Values from experiment

formula & method & volume thermal expansion coefficient [10⁻⁶/K] \\
\hline
PbTi0.90Fe0.10O3 (tetragonal perovskite, average over tetragonal phase, below Curie point, 298 to 738 K) & experiment & -11 \\
PbI2 (P-3m1, CdI2 type) & experiment & 108 \\
H2O (P63/mmc, ice Ih, 73.15 K) & experiment & 13 \\
H2O (ice I, bulk measurement, smoothed, 180 K) & experiment & 96 \\
Cu (1000 K) & experiment & 65 \\
Mg & experiment & 75 \\
H2O (ice, at about 0.9 of the melting temperature) & experiment & 159 \\
Mg2SiO4 (wadsleyite, 300 K) & experiment & 21 \\
Au & experiment & 42 \\
Lu2W2.5Mo0.5O12 (orthorhombic, 473 to 1073 K) & experiment & -20 \\
Mg2SiO4 (Fd-3m, ringwoodite, anhydrous, 298 K) & experiment & 26 \\
NaAlSi2O6 (jadeite, 673 K) & experiment & 29 \\
S (rhombic, 78 to 291 K) & experiment & 164 \\
Ir (Fm-3m, powder, fcc, constant term of expansion linear in T) & experiment & 16 \\
RbI & experiment & 129 \\
Ag (293 K) & experiment & 58 \\
Al0.8Ga0.2PO4 (F-43m, high cristobalite, cubic, above transition at 273 C) & experiment & 12 \\
Ag & experiment & 55 \\
Al2O3 (corundum) & experiment & 26 \\
Fe3O4 (Fd-3m, magnetite, 300 K) & experiment & 21 \\
KNO3 (relative to volume extrapolated to 0 C, 403.65 to 427.55 K) & experiment & 281 \\
Mg3Al2(SiO4)3 (garnet (pyrope), 1073 K) & experiment & 30 \\
Cu (approximate, near room temperature, 298 K) & experiment & 51 \\
KI (75 K) & experiment & 88 \\